Values from experiment

By experiment, one obtains for RbMnCl3 (P63/mmc, hexagonal) a density of 3.1 g/cm³.
By experiment, one obtains for BaCa4Si16O36(OH)2(H2O)10 (Cmcm, macdonaldite, calculated from X-ray cell) a density of 2.4 g/cm³.
By experiment, one obtains for Ni2SnZr (Fm-3m, powder, MnCu2Al type (Heusler), X-ray density) a density of 8.8 g/cm³.
By experiment, one obtains for H2O (ice, approximate value) a density of 0.92 g/cm³.